Table 9. Band gap of some solids
Material	Eg (eV)
Ta3Al	0
AlP	2.45